Be3Al2(SiO3)6 (at 589 nm, beryl, along c) was studied experimentally, and its refractive index equals 1.6.

As measured, CsCl (at 2000 nm, cubic, 298 K) is found to have a refractive index of 1.6.

SiO2 (amorphous, at 199 nm, fused quartz, relative to air, 288 K) was studied experimentally, and its refractive index equals 1.6.

Mn5(AsO3OH)2(AsO4)2(H2O)4 (C2/c, at 589 nm, villyaellenite, greatest principal value) was studied experimentally, and its refractive index equals 1.7.

As measured, Al2O3 (within 550-650 nm, along c) is found to have a refractive index of 1.8.

Cs2S2O6 (P321, at 589 nm, trigonal, least principal value) was studied experimentally, and its refractive index equals 1.5.

TiO2 (P42/mnm, film, at 532 nm, rutile, 298 K) was studied experimentally, and its refractive index equals 2.6.

CaTeO2(CO3) (Pbca, at 589 nm, mroseite, middle principal value) was studied experimentally, and its refractive index equals 1.9.

As measured, NaPO3 (at 589 nm, least principal value) is found to have a refractive index of 1.5.

MgF2 (at 500 nm, in the basal plane) was studied experimentally, and its refractive index equals 1.4.

Al2SiO4F2 (at 589 nm, topaz, white and blue topaz, greatest principal value) was studied experimentally, and its refractive index equals 1.6.

BaB2O4 (at 500 nm, beta, in the basal plane, 298 K) was studied experimentally, and its refractive index equals 1.7.

As measured, K2Cr2O7 (P21/c, at 589 nm, β, middle principal value) is found to have a refractive index of 1.8.

As measured, KBr (Fm-3m, n infinity, electronic long-wavelength limit) is found to have a refractive index of 1.5.

As measured, Co3(AsO4)2(H2O)8 (at 589 nm, erythrite, single listed value) is found to have a refractive index of 1.7.

As measured, MnSiO3 (at 589 nm, rhodonite, natural mineral, may contain Ca, middle principal value) is found to have a refractive index of 1.7.

As measured, Mg2CO3(OH)2(H2O)3 (C2, at 589 nm, artinite, least principal value) is found to have a refractive index of 1.5.

As measured, Al2Be3Si6O18 (P6/mcc, at 589 nm, beryl, light blue aquamarine, in the basal plane) is found to have a refractive index of 1.6.

As measured, Fe2O3 (R-3c, hematite, in the basal plane) is found to have a refractive index of 3.

As measured, MgFe2O3 (at 589 nm) is found to have a refractive index of 2.1.

As measured, LiTaO3 (at 630 nm) is found to have a refractive index of 2.2.

NaAlSi3O8 (P-1, at 589 nm, low-temperature albite, middle principal value) was studied experimentally, and its refractive index equals 1.5.

Gd3Ga5O12 (at 1150 nm) was studied experimentally, and its refractive index equals 1.9.

Fe2Al4Si2O10(OH)4 (C2/c, at 589 nm, chloritoid, least principal value) was studied experimentally, and its refractive index equals 1.7.